Experimental results

In the laboratory, CdCr2S4 (Fd-3m, spinel, theoretical density of fully dense material) shows a density of 4.3 g/cm³.

According to lab measurements, Y2O3 (cubic, theoretical density) has a density of 5 g/cm³.

According to lab measurements, ZnFe2O4 (Fd-3m, franklinite) has a density of 5.2 g/cm³.

In the laboratory, Al2O3 shows a density of 4 g/cm³.

In the laboratory, K3Mn2Cl7 (I4/mmm, K3Mn2Cl7 type, tetragonal) shows a density of 2.5 g/cm³.

In the laboratory, BaCeSn2S6 (orthorhombic, calculated from X-ray cell) shows a density of 4.9 g/cm³.

In the laboratory, TiO2 (rutile, specific gravity of mineral, rounded) shows a density of 4.2 g/cm³.

In the laboratory, Ca4MgB12As2O28(H2O)18 (teruggite) shows a density of 2.1 g/cm³.

According to lab measurements, B2O3 (P31, trigonal B2O3 I) has a density of 2.6 g/cm³.

In the laboratory, Ag3AsS3 (proustite, 293 K) shows a density of 5.6 g/cm³.

In the laboratory, ZrF4 shows a density of 4.7 g/cm³.

According to lab measurements, BaCO3 (293 K) has a density of 4.3 g/cm³.

According to lab measurements, Y3Al2 has a density of 4.1 g/cm³.

In the laboratory, Kr (fcc, 85 K) shows a density of 3 g/cm³.

In the laboratory, Ta2Be17 shows a density of 5.1 g/cm³.

In the laboratory, Ca11InSb9 (orthorhombic, calculated from X-ray cell) shows a density of 4.4 g/cm³.